## TeI4 (relative to 125I/Cu source, for Te, 80 K)
Experimental results
isomer shift: 1 mm/s